Laboratory data

composition & method & optical gap [eV] \\
\hline
SnS2 (indirect, optical absorption, 300 K) & experiment & 2.31 \\
ZnSe (film, direct, sputtered at 100 W, 271 nm thick, optical absorption Tauc plot) & experiment & 2.6 \\